Measured properties

composition & method & linear thermal expansion coefficient [10⁻⁶/K] \\
\hline
AlNi3 (600 K) & experiment & 13.9 \\
Si (diamond, 323 to 1273 K) & experiment & 3.9 \\
ZnS (CVD, 373 K) & experiment & 7.3 \\
Be (P63/mmc, polycrystal, α, hcp, average for random texture, 298 K) & experiment & 11 \\
Sc5Si3 (293 to 723 K) & experiment & 9.8 \\
Ti (commercial purity) & experiment & 8.4 \\
KNO3 (along c, 323 K) & experiment & 300 \\
Al2SiO5 (P-1, kyanite, principal strain component, triclinic crystal, along principal axis 40 deg from a, 298 to 1073 K) & experiment & 8.1 \\